Experimental results

formula, source, volume thermal expansion coefficient [10⁻⁶/K]
Cd (three times linear coefficient), measured, 93
Cu (80 K), measured, 24.8
"Re (solid at melting point, 3459 K)", measured, 49.2
"CaAl2Si2O8 (anorthite, 293 to 1273 K)", measured, 14.1
KI (200 K), measured, 114.8
"Zr (P63/mmc, α, hcp, 0.005 at.% Hf)", measured, 17.68
KClO3 (78 to 195 K), measured, 130
"Mg0.26Fe1.74SiO4 (Pnma, olivine, natural sample, 293 to 873 K)", measured, 33.8
"PCl5 (mean over range, 90 to 194 K)", measured, 220
"PbS (Fm-3m, galena, 273 to 373 K)", measured, 55.782
"Al2SiO5 (Pnnm, andalusite)", measured, 24.7
"MgAl2O4 (Fd-3m, disordered spinel, 993 to 1933 K)", measured, 29.4
"TiO2 (P42/mnm, rutile, 298 K)", measured, 22.4
"CsAlSiO4 (Pna21, powder, ABW framework type zeolite, orthorhombic, 293 to 1273 K)", measured, 36.3
TiO (300 K), measured, 22.3
"ThO2 (Fm-3m, thorianite, 293 to 1273 K)", measured, 28.5
"Fe0.202Mg1.798SiO4 (olivine, 1073 K)", measured, 39
"FeAl2O4 (hercynite, 298 K)", measured, 20.6
"HF (solid, 82 to 179 K)", measured, 800
"Mg2SiO4 (Pnma, forsterite, 300 K)", measured, 27.9
"Na (from analytical expression for expansivity data, 345 K)", measured, 223.26
"Mg2SiO4 (Fd-3m, ringwoodite, anhydrous, 298 K)", measured, 19
As2O3 (273 to 323 K), measured, 110
V (three times linear coefficient), measured, 25
"Mg3Al2Si3O12 (Ia-3d, garnet (pyrope))", measured, 25.7
"BaO (Fm-3m, rock salt, 298 K)", measured, 38.4
"HfMnMo3O12 (Pnma, orthorhombic, 373 to 573 K)", measured, -11.2
KNO3 (273 to 373 K), measured, 196.7
"K0.7Na0.3AlSi3O8 (hollandite-II, P-V-T fit extrapolated to zero pressure, V0=237.01 A3 fixed, 300 to 1700 K)", measured, 33
"Ca3Al2Si3O12 (Ia-3d, garnet, 300 K)", measured, 16.4
Fe (293 K), measured, 35
"SiO2 (coesite, 298 K)", measured, 7.396